Laboratory data

As measured, KNbO3 is found to have a piezoelectric coefficient e32 of -1.1 C/m².